Laboratory data

BP (F-43m, zincblende) | experimental | zone-centre LO phonon 829 cm⁻¹
CdS (wurtzite, A1, along c) | experimental | zone-centre LO phonon 306 cm⁻¹
CdTe (film, 0.9 um thick film on Al) | experimental | zone-centre LO phonon 167 cm⁻¹
SrCl2 (Fm-3m, fluorite, 300 K) | experimental | zone-centre LO phonon 223 cm⁻¹
InP | experimental | zone-centre LO phonon 344 cm⁻¹
AlN (P63mc, wurtzite, E1, unstrained) | experimental | zone-centre LO phonon 910 cm⁻¹
InSb0.996Bi0.004 (film, InSb-like mode, approximate peak position, 298 K) | experimental | zone-centre LO phonon 190 cm⁻¹
Si (Fd-3m, diamond) | experimental | zone-centre LO phonon 520 cm⁻¹